Measured properties

## La0.7Ca0.3MnO3 (film, pseudocubic, out-of-plane (00l), on (100) LaAlO3, annealed in argon at 900 C, along c)
Experimental results
unit cell: c = 3.844 Å

## CuO (tenorite, 299 K)
Experimental results
unit cell: a = 4.684 Å, b = 3.425 Å, c = 5.129 Å

## BaB6 (cubic)
Experimental results
unit cell: a = 4.252 Å

## Ti3O5 (delta)
Experimental results
unit cell: a = 9.965 Å, b = 5.06 Å, c = 7.211 Å

## Zn3P2 (D5_9)
Experimental results
unit cell: a = 8.12 Å, c = 11.47 Å

## Al7Cr (orthorhombic, pseudo-hexagonal)
Experimental results
unit cell: a = 19.99 Å, b = 34.51 Å, c = 12.47 Å

## HoOs2 (P63/mmc, MgZn2 type (C14))
Experimental results
unit cell: a = 5.295 Å, c = 8.772 Å

## LaHg3 (P63/mmc, Ni3Sn type, hexagonal)
Experimental results
unit cell: a = 6.816 Å, c = 4.971 Å

## (NH4)2Cd2(SO4)3 (P213, langbeinite, 298 K)
Experimental results
unit cell: a = 10.36 Å

## AuY (Pm-3m, CsCl type, 298 K)
Experimental results
unit cell: a = 3.559 Å

## SrAl3(PO4)(PO3OH)(OH)6 (goyazite)
Experimental results
unit cell: c = 16.611 Å

## Mo2N (Fm-3m, NaCl type)
Experimental results
unit cell: a = 4.168 Å

## CoFe2O4 (Fd-3m, spinel)
Experimental results
unit cell: a = 8.37 Å

## La0.8Ce0.2Ni5 (P6/mmm, CaCu5 type)
Experimental results
unit cell: a = 4.983 Å, c = 3.998 Å

## ErOs2 (P63/mmc, MgZn2 type (C14))
Experimental results
unit cell: a = 5.291 Å, c = 8.755 Å

## AgAlSe2 (I-42d, chalcopyrite, 298 K)
Experimental results
unit cell: a = 5.968 Å, c = 10.77 Å